Laboratory data

Researchers measured Al (99.99% purity, 293 K) and found that its resistivity is 2.67 μΩ cm.